Ta (99.96% pure, 293 K) by measurement -> resistivity 13.5 μΩ cm